Laboratory data

PbTe (p-type, with Pb) | experimental | Schottky barrier for holes 0.27 eV
GaP (interface Fermi level relative to valence band maximum, with Al) | experimental | Schottky barrier for holes 1.2 eV
Si ((111) face, p-type Si, Sb thickness in monolayer regime, with Sb) | experimental | Schottky barrier for holes 0.6 eV
GaP (p-type, with Au) | experimental | Schottky barrier for holes 0.72 eV
GaSe (p-type, approximate value, reverse current of Au-GaSe-Al thin-flake structure, with Al) | experimental | Schottky barrier for holes 1 eV
Si ((100) face, p-type Si, ideality factor 1.57, with ErSi1.7, 298 K) | experimental | Schottky barrier for holes 0.71 eV
Si (p-type, no implant, with Ti) | experimental | Schottky barrier for holes 0.59 eV
InAs (interface Fermi level above valence-band maximum, with Au) | experimental | Schottky barrier for holes 0.47 eV
Si (p-type, with Hf) | experimental | Schottky barrier for holes 0.63 eV
CdTe (interface Fermi level relative to valence-band maximum, with Al) | experimental | Schottky barrier for holes 0.68 eV